Values from experiment

| formula | superconducting temperature [K], experimental |
|---|---|
| Ta3Sn (Pm-3n, A15) | 8.4 |
| B4Ru4Y (B4LuRu4 type (tI72)) | 1.4 |
| EuBaSrCu3O7 (approximate maximum value) | 88 |
| Zn (P63/mmc, A3) | 0.91 |
| La (hexagonal) | 4.7 |
| LaAl2 (Laves phase) | 3.3 |
| Rb2CsC60 (Fm-3m, fcc, cryolite structure) | 31 |
| YBa2Cu3O7 (film, zero resistance, c-axis film on Y2O3) | 84 |
| Nb3Au (Pm-3n, A15) | 11 |
| Li2Mo6S8 (R-3, Chevrel phase) | 5.5 |
| Tl2Ba2CaCu2O8 (Tl-2212, vacuum annealed) | 99 |
| BaBi3 (tetragonal) | 5.8 |